Some typical values of the gap are 1.72 eV for Cu₂BaSnSe₄ and 6.2 eV for barium metaborate.